Experiments find that LuYSiO5 (Yb-doped laser crystal) has a thermal conductivity of 5 W/(m K).
Experiments find that Cu (polycrystal, oxygen-free C10100 grade) has a thermal conductivity of 391 W/(m K).